Laboratory data

formula, source, refractive index
"LiNbO3 (at 1058.2 nm, trigonal, along c)", experimental, 2.1544
"InSb (at 7300 nm, at band gap wavelength)", experimental, 4
Ir (at 589 nm), experimental, 2.1
LiNbO3 (mean over directions), experimental, 2.27
"NaMnPO4 (at 589 nm, greatest principal value)", experimental, 1.684
"MnSiF6(H2O)6 (R-3, at 589 nm, trigonal (I6_1), along c)", experimental, 1.3742
"CaAl2Si2O8 (at 589 nm, anorthite, plagioclase An 90-100, middle principal value)", experimental, 1.583
"KBr (long-wavelength electronic limit n_inf, extrapolated)", experimental, 1.537
"Na3(SO4)(NO3)(H2O) (at 589 nm, darapskite, monoclinic, middle principal value)", experimental, 1.481
"Ca2ThSi8O20 (amorphous, at 589 nm, ekanite, metamict natural mineral)", experimental, 1.6
"Mg3(AsO4)2(H2O)8 (at 589 nm, hoernesite, greatest principal value)", experimental, 1.596
"HfO2 (film, at 550 nm, reactive low-voltage ion plated, unheated substrate)", experimental, 2.17
"Al2SiO4F2 (at 589 nm, topaz, natural, 20.37% F, 0.19% water, least principal value)", experimental, 1.6072
"SiO2 (at 589 nm, low-temperature tridymite, middle principal value)", experimental, 1.469
"AgGaS2 (at 633 nm, along c)", experimental, 2.507
Pt (at 589 nm), experimental, 1.82
"Ge20Se80 (amorphous, at 1550 nm, bulk glass)", experimental, 2.426
"BaB2O4 (at 589.3 nm, along c)", experimental, 1.5525
"CsH2AsO4 (at 347 nm, along c, 293 K)", experimental, 1.57
ZnSe (at 9000 nm), experimental, 2.4122
"Be3Al2Si6O18 (P6/mcc, at 589 nm, beryl, goshenite, low alkali, along c)", experimental, 1.564
"Mg16Fe4(SiO4)10 (at 589 nm, olivine, least principal value)", experimental, 1.674
"MgPu(NO3)6(H2O)8 (at 589 nm, greatest principal value)", experimental, 1.554
"AgI (at 589 nm, iodargyrite, anisotropic crystal)", experimental, 2.18